SrTiO3 (Nb-doped, 0.5 wt%, field-dependent permittivity included, with SrRuO3, 298 K) by measurement -> Schottky barrier for electrons 1.35 eV
Si (n-type; average where reported values spread, with Hf, 300 K) by measurement -> Schottky barrier for electrons 0.58 eV
SiC (P63mc, 6H, n-type, with Pd, 300 K) by measurement -> Schottky barrier for electrons 1.01 eV
ZnS (vacuum cleaved, with Cu, 300 K) by measurement -> Schottky barrier for electrons 1.75 eV
Si (1e+18 carriers per cm³, n-type, no sputter cleaning before Nb deposition, with Nb) by measurement -> Schottky barrier for electrons 0.5 eV
GaAs ((100) face, n-type, with Tb) by measurement -> Schottky barrier for electrons 0.84 eV
Si ((100) face, n-type Si, approximate, with PtSi) by measurement -> Schottky barrier for electrons 0.86 eV
GaAs (with Ni, 300 K) by measurement -> Schottky barrier for electrons 0.83 eV